Laboratory data

By experiment, one obtains for Bi2Te3 (R-3m, trigonal, density-of-states) an electron mass of 0.32 m_e.

By experiment, one obtains for Bi2Te3 (film, single-crystal film, Bi_Te antisites dominant at surface, surface electron-doped by adsorption, along Γ-K) an electron mass of 0.46 m_e.

Measurements on AlSb (F-43m, zincblende, n-type, Te-doped, transverse, 300 K) yield an electron mass of 0.21 m_e.

Measurements on Ge (Fd-3m, diamond, L valley, low temperature, longitudinal) yield an electron mass of 1.6 m_e.

Measurements on AlAs (cubic, X minimum, transverse, 4.2 K) yield an electron mass of 0.19 m_e.

Measurements on GaSe (P63/mmc, hexagonal, along c) yield an electron mass of 1.6 m_e.

Measurements on Mg2Si0.4Sn0.6 (polycrystal, 1.7e+20 carriers per cm³, density-of-states, n-type, Sb-doped, two conduction bands) yield an electron mass of 1.5 m_e.

By experiment, one obtains for Si (average effective mass) an electron mass of 0.32 m_e.

Measurements on CdSe (P63mc, wurtzite, no anisotropy found within experimental error) yield an electron mass of 0.13 m_e.

By experiment, one obtains for Ge (Fd-3m, diamond, transverse) an electron mass of 0.082 m_e.

By experiment, one obtains for Hg0.7Cd0.3Te an electron mass of 0.017 m_e.

By experiment, one obtains for InSb (F-43m, zincblende, Gamma valley) an electron mass of 0.013 m_e.

Measurements on Mg2Si (density-of-states, n-type doped, single parabolic band analysis, average of several sources, 298 K) yield an electron mass of 1.1 m_e.

By experiment, one obtains for ZnSe (cubic, rigid-lattice mass, corrected for polaron effect) an electron mass of 0.13 m_e.

Measurements on SiC (P63mc, 4H, along M-Gamma) yield an electron mass of 0.58 m_e.

By experiment, one obtains for GaN (polaron mass, in the basal plane) an electron mass of 0.22 m_e.

Measurements on In0.53Ga0.47As (F-43m, zinc blende, 300 K) yield an electron mass of 0.045 m_e.

Measurements on CdS (polaron, H parallel c, photon energy 6.36 meV, transverse, 3 K) yield an electron mass of 0.17 m_e.

By experiment, one obtains for Hg0.8025Cd0.1975Te (8e+15 carriers per cm³, at Fermi level, degenerate n-type, 4.2 K) an electron mass of 0.0092 m_e.

Measurements on GaP (cubic, X valley, above the saddle point, longitudinal, 4.2 K) yield an electron mass of 2.2 m_e.

By experiment, one obtains for Ag2Se an electron mass of 0.32 m_e.

Measurements on InN (film, conduction band minimum, approximate) yield an electron mass of 0.05 m_e.

Measurements on Ge (Fd-3m, diamond, conductivity mass) yield an electron mass of 0.12 m_e.

Measurements on InN (P63mc, wurtzite, along c, 300 K) yield an electron mass of 0.07 m_e.